[measured] Na5Fe3F14: magnetic order = ferrimagnetic
[measured] TiFe2 (P63/mmc, hexagonal Laves (MgZn2 type), Fe on 6h sites ordered, Fe on 2a sites paramagnetic): magnetic order = antiferromagnetic